Values from experiment

- Mn0.466Cu0.534 (polycrystal, composition converted from 43Mn-57Cu wt%): shear modulus (measured) 42 GPa
- FeSiO3 (ferrosilite, orthorhombic pyroxene, isotropic average, 298 K): shear modulus (measured) 52 GPa